Reported measurements

According to lab measurements, Fe (from single-crystal elastic compliances, along [111], 298 K) has a Young's modulus of 273 GPa.

According to lab measurements, Au (film, vacuum-evaporated polycrystalline, 300 C) has a Young's modulus of 61.3 GPa.

In the laboratory, HfNiSn (polycrystal, half-Heusler) shows a Young's modulus of 161.1 GPa.

According to lab measurements, Y (P63/mmc, hcp) has a Young's modulus of 66.29 GPa.

According to lab measurements, Al (polycrystal, cast block, average over directions) has a Young's modulus of 64.3 GPa.

In the laboratory, ZrN (film, sputtered polycrystalline film, 0.7 at% Cu, grain size 8.4 nm) shows a Young's modulus of 336 GPa.

According to lab measurements, SiC (β, whisker) has a Young's modulus of 410 GPa.

According to lab measurements, Au has a Young's modulus of 74.5 GPa.